Reported measurements

## La4O4Se3 (Amm2, directly measured density)
Experimental results
density: 6.19 g/cm³

## W0.75Re0.25 (polycrystal)
Experimental results
density: 19.65 g/cm³

## Sm (R-3m, Sm type, rhombohedral (hexagonal axes), X-ray density from lattice constants)
Experimental results
density: 7.54 g/cm³

## Pb3(AsO4)2 (given as specific gravity)
Experimental results
density: 7.8 g/cm³

## Nd4W3O15 (P42/nmc, directly measured density)
Experimental results
density: 7.24 g/cm³

## Mg2CO3(OH)2(H2O)3 (artinite)
Experimental results
density: 2 g/cm³

## Mn5(PO4)2(OH)4 (P212121, gatehouseite, calculated from X-ray cell)
Experimental results
density: 3.854 g/cm³

## PbCl(OH) (C2/m, paralaurionite)
Experimental results
density: 6.15 g/cm³

## CsLa(SO4)2 (P21/c, monoclinic)
Experimental results
density: 4.19 g/cm³

## KSr2Nb5O15 (tetragonal potassium tungsten bronze-type)
Experimental results
density: 5 g/cm³

## Rh3Si4 (Pnma, Rh3Si4 type)
Experimental results
density: 7.1 g/cm³

## CaO (cubic, 298 K)
Experimental results
density: 3.34 g/cm³